Na3VO4 (295.99 K) | experimental | heat capacity 164.6 J/(mol K)
Al | experimental | heat capacity 23.66 J/(mol K)